When AgCl (260 K) is measured, the density is 5.593 g/cm³.
Researchers measured CaFeSiAlO6 (essenite) and found that its density is 3.5 g/cm³.
Researchers measured Tb (given as specific gravity) and found that its density is 8.234 g/cm³.
When Ti2SnC is measured, the density is 6.36 g/cm³.
Researchers measured TiO2 and found that its density is 4.19 g/cm³.
When Nd (listed as specific gravity) is measured, the density is 6.9 g/cm³.
When Ba(UO2)2(PO4)2(H2O)6 (P21/c, meta-uranocircite II, monoclinic, synthetic, X-ray density) is measured, the density is 4 g/cm³.
Researchers measured IrI3 (monoclinic) and found that its density is 7.4 g/cm³.
When MnB2 is measured, the density is 5.3 g/cm³.
Researchers measured Te (hexagonal, 300 K) and found that its density is 6.3 g/cm³.
Researchers measured CaTiO3 (298 K) and found that its density is 4.02 g/cm³.
Researchers measured EuS and found that its density is 5.71 g/cm³.
When SrTiO3 (average specific gravity) is measured, the density is 5.13 g/cm³.
Researchers measured Mo (bcc, 293 K) and found that its density is 10.22 g/cm³.
When AlCe (Cmcm, AlCe type) is measured, the density is 5.43 g/cm³.
When SrCe(CO3)2(OH)(H2O) (Pnma, ancylite, X-ray density) is measured, the density is 3.939 g/cm³.